When SiO2 (silica-MCM-22 (MWW), porosil framework, may contain organic template) is measured, the unit cell is a = 14.2 Å, c = 24.9 Å.

When Y2Fe14BH4.8 (P42/mnm, 298 K) is measured, the unit cell is a = 8.83 Å, c = 12.13 Å.

Researchers measured Li8SnO6 (R-3) and found that its unit cell is a = 5.46 Å, c = 15.28 Å.

Researchers measured Bi2Ti2O7 (powder, cubic) and found that its unit cell is a = 20.68 Å.

When Ca2B5O9Cl(H2O) (hilgardite-4M) is measured, the unit cell is a = 11.47 Å, b = 11.321 Å, c = 6.321 Å.

When SrAl0.5Nb0.5O3 (cubic perovskite) is measured, the unit cell is a = 3.9 Å.

Researchers measured TiN (Fm-3m, NaCl type) and found that its unit cell is a = 4.238 Å.

Researchers measured InPd3 (tI2, face-centred tetragonal cell, c/a 0.93) and found that its unit cell is a = 4.07 Å.

Researchers measured As2S3 (orpiment, 298 K) and found that its unit cell is a = 11.49 Å, b = 9.59 Å, c = 4.25 Å.

Researchers measured Rb (Im-3m, bcc, A2, 100 K) and found that its unit cell is a = 5.62 Å.

When Fe3O4 (fcc) is measured, the unit cell is a = 8.392 Å.

When LaY2Ni10Mn0.5 (R-3m, Gd2Co7 type) is measured, the unit cell is a = 5.01 Å, c = 36.46 Å.

Researchers measured Sr2CeSbO6 (powder, orthorhombic ordered perovskite-type) and found that its unit cell is b = 6.22 Å, c = 5.83 Å.

Researchers measured MnLa4S7 (P63, hexagonal) and found that its unit cell is a = 10.33 Å, c = 5.751 Å.

Researchers measured H2 (P63/mmc, hcp, 4 K) and found that its unit cell is a = 3.76 Å, c = 6.13 Å.

Researchers measured PrO2 (HP, alpha-PbCl2 type, 293 K) and found that its unit cell is c = 7.026 Å.

When LaHg4 (bcc) is measured, the unit cell is a = 10.99 Å.

Researchers measured PrAlO3 (monoclinic perovskite-like, I2/m) and found that its unit cell is a = 5.347 Å, b = 5.322 Å, c = 7.481 Å.

Researchers measured Fe3Mg(OH)6Cl2 (R-3, kuliginite) and found that its unit cell is a = 6.951 Å, c = 14.571 Å.

Researchers measured Ti0.95Zr0.05O2 (P42/mnm, ceramic, rutile, 298 K) and found that its unit cell is a = 4.6 Å, c = 2.973 Å.

Researchers measured Pt3Si (I4/mcm, U3Si type) and found that its unit cell is a = 5.46 Å, c = 7.86 Å.

When SiS2 (orthorhombic) is measured, the unit cell is a = 5.6 Å, b = 5.53 Å.

When Ce (Fm-3m, γ, fcc, phase stable above 61 C) is measured, the unit cell is a = 5.161 Å.

When NaZnPO4(H2O) (P6522, CZP) is measured, the unit cell is a = 10.412 Å, c = 15.184 Å.